Laboratory data

composition, source, Knoop hardness [kgf/mm²]
Y2O3, measured, 720
"Al2O3 (artificial alumina, 99.98% pure)", measured, 2000
"CaF2 (Fm-3m, fluorite)", measured, 176
"SiC (F-43m, beta (3C), 100 g load, polished, perpendicular to (111), 293 K)", measured, 2820
"Al2O3 (R-3c, corundum, 1 kg load, random indenter direction)", measured, 1370
"C (Fd-3m, diamond, approximate value)", measured, 8000
"TaB2 (hexagonal, HK 0.1)", measured, 2620
"CdS ((10-10) face, 25 g load, indenter parallel to (12-10))", measured, 80